BaTiO3 (ceramic) by measurement -> piezoelectric coefficient d33 191 pC/N
Sr0.92Gd0.053Bi4Ti4O15 (ceramic, orthorhombic Aurivillius, with 0.2 wt% Cr2O3 added) by measurement -> piezoelectric coefficient d33 28 pC/N
Ba0.844Ca0.156Zr0.096Ti0.904O3 (ceramic, perovskite, 0.15 wt% ZnO added, sintered at 1350 C) by measurement -> piezoelectric coefficient d33 420 pC/N
K0.45Na0.55NbO3 (ceramic, poled ceramic) by measurement -> piezoelectric coefficient d33 95 pC/N
BaTiO3 (ceramic, two-step sintered, fine-grained) by measurement -> piezoelectric coefficient d33 460 pC/N
BaTiO3 (poled, hydrothermally synthesized) by measurement -> piezoelectric coefficient d33 460 pC/N
PbTiO3 (ceramic, doped with 4 at% Nb, poled, highest value) by measurement -> piezoelectric coefficient d33 40 pC/N
K0.46Na0.46Li0.05Ag0.03Nb0.95Ta0.05O3 (ceramic, perovskite, poled ceramic, 298 K) by measurement -> piezoelectric coefficient d33 252 pC/N
PbSn0.58Ti0.42O3 (ceramic) by measurement -> piezoelectric coefficient d33 140 pC/N
Pb(Mg0.3333Nb0.6667)0.65Ti0.35O3 (perovskite, effective coefficient along cut direction, along [001]) by measurement -> piezoelectric coefficient d33 1240 pC/N
BaTiO3 (ceramic, polarized, from industrial-grade raw materials) by measurement -> piezoelectric coefficient d33 120 pC/N
Bi0.63Sr0.37Fe0.63Ti0.37O3 (ceramic, approximate, poled, at phase boundary) by measurement -> piezoelectric coefficient d33 68 pC/N
Ba0.98Ca0.02Ti0.96Sn0.04O3 (ceramic, textured ceramic, 98% texture, along [001]) by measurement -> piezoelectric coefficient d33 546 pC/N
Hf0.96Si0.04O2 (film, effective, converse effect) by measurement -> piezoelectric coefficient d33 20 pC/N
K0.458325Na0.458325Li0.05335Ag0.03Nb0.97Sb0.03O3 (ceramic, perovskite) by measurement -> piezoelectric coefficient d33 185 pC/N
K0.5Na0.5NbO3 (ceramic, 0.5 mol% K4CuNb8O23 added, poled, 298 K) by measurement -> piezoelectric coefficient d33 100 pC/N
Bi3TiNbO9 (ceramic, conventional solid-state sintering) by measurement -> piezoelectric coefficient d33 7 pC/N
AlN by measurement -> piezoelectric coefficient d33 4.9 pC/N
Sr0.61Ba0.39Nb2O6 (ceramic, tungsten bronze, textured 91%, TGG) by measurement -> piezoelectric coefficient d33 80 pC/N
SrBi2Ta2O9 (ceramic, poled ceramic) by measurement -> piezoelectric coefficient d33 13 pC/N
Sr1.5Ca0.5Bi4Ti5O18 (ceramic, solid-state synthesised ceramic) by measurement -> piezoelectric coefficient d33 22 pC/N
Bi0.42Pb0.58Sc0.42Ti0.58O3 (rhombohedral perovskite, 298 K) by measurement -> piezoelectric coefficient d33 1300 pC/N